Reported measurements

As measured, Nb0.118Mo0.313Ru0.398Rh0.071Pd0.100 (hcp) is found to have a superconducting temperature of 5.58 K.
As measured, NbSe2 (C27, hexagonal) is found to have a superconducting temperature of 7 K.
La1.85Ba0.15CuO4 (approximate, bulk superconductivity) was studied experimentally, and its superconducting temperature equals 35 K.
As measured, Al is found to have a superconducting temperature of 1.12 K.
YBa2Cu4O8 (Y-124, approximate, typical value) was studied experimentally, and its superconducting temperature equals 80 K.
OsPZr (Fe2P type) was studied experimentally, and its superconducting temperature equals 7.4 K.
As measured, CeCu2Si2 (body-centred tetragonal) is found to have a superconducting temperature of 0.6 K.
As measured, TaNb2HfZrTi (Im-3m, polycrystal, bcc) is found to have a superconducting temperature of 7.82 K.
As measured, Bi2Sr2CaCu2O8 (Bi-2212, tetragonal) is found to have a superconducting temperature of 85 K.
As measured, Tl2Ba2CuO6 (Tl2201) is found to have a superconducting temperature of 90 K.
As measured, Ta7Mo33W5Re35Ru20 (tetragonal) is found to have a superconducting temperature of 6.13 K.
Gd0.8Th0.2FeAsO (P4/nmm, ZrCuSiAs type) was studied experimentally, and its superconducting temperature equals 56 K.
As measured, (PbS)1.14(TaS2)2 (polycrystal, misfit layer, monoclinic, resistive onset, zero resistance below 2.4 K) is found to have a superconducting temperature of 3.2 K.
Nb0.167Mo0.167Re0.167Ru0.167Rh0.167Pt0.167 (P63/mmc, hcp) was studied experimentally, and its superconducting temperature equals 2.96 K.
As measured, Mo2C (α (orthorhombic), CVD-grown two-dimensional crystal, highest value among samples) is found to have a superconducting temperature of 3.5 K.
Tl2Ba2CaCu2O8 (Tl-2212, tetragonal, approximate value) was studied experimentally, and its superconducting temperature equals 105 K.
Y0.28Nd0.16Sm0.18Eu0.18Gd0.20Ba2Cu3O7 (Pmmm, layered Pmmm, oxygen content 7-d) was studied experimentally, and its superconducting temperature equals 93 K.
La1.94Sr0.06CuO4 (film, single-crystal film, Sr content approximate) was studied experimentally, and its superconducting temperature equals 18 K.
As measured, V3In (Pm-3n, A15, metastable phase) is found to have a superconducting temperature of 13.9 K.
La1.925Sr0.075CuO4 was studied experimentally, and its superconducting temperature equals 27 K.
As measured, Yb0.6Ca0.4Ba1.6Sr0.4Cu3O6 (approximate maximum, at Ca solubility limit) is found to have a superconducting temperature of 50 K.
Tl2Ba2CuO6 (powder, optimally doped) was studied experimentally, and its superconducting temperature equals 85 K.
Ba0.6K0.4BiO3 (cubic perovskite, approximate value) was studied experimentally, and its superconducting temperature equals 34 K.
Tl2Ba2CuO6 (oxygen content 6-delta, delta not stated; Tc varies with oxygen content) was studied experimentally, and its superconducting temperature equals 25 K.